Laboratory data

Sr2RuO4 (midpoint of specific-heat jump; Tc is sample dependent) | measured | superconducting temperature 1.13 K
Mo3Al (Pm-3n, A15, highest reported, composition may deviate from 3:1) | measured | superconducting temperature 0.58 K
BSr2Ca3Cu4O11 (B-1234, highest reported, optimized doping, nominal oxygen content) | measured | superconducting temperature 110 K
LaRh3 | measured | superconducting temperature 2.6 K
Cr3Ru (Pm-3n, A15, annealed) | measured | superconducting temperature 2.15 K
HgBa2CaCu2O6 (P4/mmm, tetragonal) | measured | superconducting temperature 121 K
Ca3Co4Sn13 (cP40 (Pr3Rh4Sn13 type)) | measured | superconducting temperature 5.9 K
YBa2Cu4O8 (intrinsically underdoped) | measured | superconducting temperature 80 K
LaZn (Pm-3m, B2) | measured | superconducting temperature 1.04 K
(La0.925Sr0.075)2CuO4 | measured | superconducting temperature 37 K
Mo2C (polycrystal, alpha-Mo2C, orthorhombic, onset; nominal composition Mo0.65C0.35) | measured | superconducting temperature 4.05 K
TlFe1.70Se2 (transition midpoint, superconducting volume fraction below 1%) | measured | superconducting temperature 22.4 K
YBa2Cu3O6.85 (orthorhombic, maximum, oxygen content approximate) | measured | superconducting temperature 92 K
PtZr (A3) | measured | superconducting temperature 3 K
Bi0.1PtSb0.9 (P63/mmc, B8_1 (NiAs type)) | measured | superconducting temperature 1.5 K
NbN0.7C0.3 (Fm-3m, B1 (NaCl type)) | measured | superconducting temperature 17.8 K